Cu₂MgSnS₄ exhibits a bandgap of around 1.6 eV.

Rb₂Hg₃Sn₂S₈ has a wider bandgap (2.4 eV) than Cu₃AsS₃ (1.0 eV).

For Ag₂S (monoclinic), the bandgap is about 1.0 eV.

How wide is the bandgap in NaCu₅S₃? It's 0.49 eV.

The valence and conduction bands of HgGaInS₄ are separated by 2.41 eV.